Measured properties

formula, source, thermal conductivity [W/(cm K)]
"SiC (F-43m, β (3C, zincblende))", experimental, 3.9